Table 7. Forbidden gap of some solids
Material	E_g (eV)
UCoGe	0
Cr2GeC	0